[lab-measured] Si (donor, interstitial (uncertain), for Os): defect level above the valence band = 0.3 eV
[lab-measured] Si (electron-irradiated p-type Cz, for interstitial carbon-interstitial oxygen complex): defect level above the valence band = 0.36 eV
[lab-measured] Si (for ZnMn pair): defect level above the valence band = 0.18 eV
[lab-measured] C (diamond, acceptor, from temperature dependence of resistivity, for B): defect level above the valence band = 0.35 eV
[lab-measured] Si (hole trap, for VFeV complex (Fe between two vacancies)): defect level above the valence band = 0.34 eV
[lab-measured] Si (hole trap, for V-Fe-V complex (vacancy, Fe, vacancy)): defect level above the valence band = 0.34 eV
[lab-measured] GaAs (deep acceptor, for Ni): defect level above the valence band = 0.21 eV
[lab-measured] Si ((111) face, (0/-) level, at oxidized Si/SiO2 interface, for Pb centre (interface Si dangling bond)): defect level above the valence band = 0.85 eV
[lab-measured] InP (acceptor, isolated substitutional, for Mn): defect level above the valence band = 0.21 eV
[lab-measured] Ge (acceptor, for Ge vacancy): defect level above the valence band = 0.2 eV
[lab-measured] SiC (P63mc, film, 4H, boron-related deep trap, for B): defect level above the valence band = 0.6 eV
[lab-measured] GaAs (acceptor, Cr3+/Cr2+, isolated Cr on Ga site, for Cr): defect level above the valence band = 0.8 eV